Values from experiment

Researchers measured FeBO3 (trigonal, Hill average from measured single-crystal stiffnesses, 298 K) and found that its Poisson's ratio is 0.28. When ThO2 (Fm-3m, thorianite, fluorite type) is measured, the Poisson's ratio is 0.28.